{"formula": "Cu4SnS4 (β, orthorhombic, from X-rays, 298 K)", "source": "experimental", "density [g/cm³]": 4.972}
{"formula": "LiNi0.8Co0.2O2", "source": "experimental", "density [g/cm³]": 4.85}
{"formula": "PbWO4 (stolzite)", "source": "experimental", "density [g/cm³]": 8.2}
{"formula": "TaBe12 (body-centered tetragonal)", "source": "experimental", "density [g/cm³]": 4.18}